VSi2 is a metallic conductor, and has no forbidden gap.

Mg3(VO4)2 possesses a forbidden gap of 3.85 eV.